Values from experiment

composition, source, size of the conduction band offset [eV]
"Ge (electron affinity difference from n-n heterojunction barriers, with Si)", measured, 0.15
"Lu2O3 (film, with Si, Lu2O3's edge is higher)", measured, 1.9
"Ge (n-N, <111B> substrate, assumes delta1 = delta2 = 0, with GaAs)", measured, 0.47
"Ga0.47In0.53As (lattice-matched to InP, with Al0.48In0.52As)", measured, 0.47
"Sc2O3 (film, plasma-enhanced MBE film, with GaN, Sc2O3's edge is higher)", measured, 2.1
"Ga0.51In0.49P (disordered GaInP, with GaAs, 298 K)", measured, 0.22
"HfO2 (film, MBE film on nitridated Ge, with Ge, HfO2's edge is higher)", measured, 2.2
"CdF2 (film, across a thin CaF2 layer on Si(111), with Si, Si's edge is higher)", measured, 0.6
"Ta2O5 (derived from valence band offset and gap, with Si, Ta2O5's edge is higher)", measured, 0.3
"GaAs ((001) face, ZnSe on GaAs(001), Se-rich interface, with ZnSe)", measured, 0.75
"In0.52Ga0.48As (with InP, InP's edge is higher)", measured, 0.23
"HfO2 (amorphous, film, with Si, HfO2's edge is higher)", measured, 1.55
"In0.52Al0.48As (low temperature, about 0 K, with InP, In0.52Al0.48As's edge is higher)", measured, 0.252
"Al2O3 (film, CVD Al2O3, with GaN)", measured, 2.7
"AlN (film, ECR MBE film, with GaN, AlN's edge is higher)", measured, 2
"Y2O3 (film, with Si, Y2O3's edge is higher)", measured, 3.3